Experimental results

## Fe3GeTe2
Measured results
magnetic order: ferromagnetic

## Fe5Si3 (P63/mcm, D8_8 (Mn5Si3 type))
Measured results
magnetic order: ferromagnetic

## NiTa3S6
Measured results
magnetic order: antiferromagnetic

## MnBi2Te4 (A-type)
Measured results
magnetic order: antiferromagnetic

## RbMnF3 (simple cubic)
Measured results
magnetic order: antiferromagnetic

## KCuF3 (one-dimensional antiferromagnet)
Measured results
magnetic order: antiferromagnetic

## RbFeSe2
Measured results
magnetic order: antiferromagnetic

## GdVO4 (I41/amd, zircon)
Measured results
magnetic order: antiferromagnetic